Values from experiment

CoF2 (P42/mnm, rutile) | experimental | Néel temperature 37 K
CeNi2As2 (LT) | experimental | Néel temperature 5.2 K
Tb (ferromagnetic below 221 K) | experimental | Néel temperature 229 K
CePd2Si2 (tetragonal, approximate value) | experimental | Néel temperature 10 K